- Ca2B5SiO9(OH)5 (howlite): birefringence (measured) 0.019
- Rb2Cd(SO4)2(H2O)6 (at 589 nm, monoclinic Tutton's salt): birefringence (measured) 0.015
- FeO(OH) (at 589 nm, goethite): birefringence (measured) 0.15
- CuSiO3(H2O) (at 589 nm, dioptase): birefringence (measured) 0.053
- TiO2 (P42/mnm, at 589 nm, rutile, natural mineral): birefringence (measured) 0.287
- K2Zn(SO4)2(H2O)6 (at 589 nm, monoclinic Tutton's salt): birefringence (measured) 0.0194
- KAlSi3O8 (at 589 nm, microcline): birefringence (measured) 0.008
- H3BO3 (P-1, sassolite): birefringence (measured) 0.119
- SiO2 (at 600 nm, quartz): birefringence (measured) 0.0091
- PbWO4 (at 589 nm, stolzite): birefringence (measured) 0.08
- LiNbO3 (R3c, stoichiometric, negative sign): birefringence (measured) 0.105
- SiO2 (at 589 nm, coesite): birefringence (measured) 0.01
- Al2SiO4F2 (at 589 nm, topaz): birefringence (measured) 0.008
- FeCO3 (at 589 nm, siderite): birefringence (measured) 0.234
- FeCO3 (R-3c, at 589 nm, siderite): birefringence (measured) 0.24
- Be3Al2Si6O18 (at 589 nm, beryl): birefringence (measured) 0.005